Laboratory data

- Bi (trigonal, 295 K): elastic constant C14 (lab-measured) 7.2 GPa
- LiTaO3 (298 K): elastic constant C14 (lab-measured) -10 GPa
- Hg (trigonal, 83 K): elastic constant C14 (lab-measured) 5 GPa
- SiO2 (α quartz): elastic constant C14 (lab-measured) -18 GPa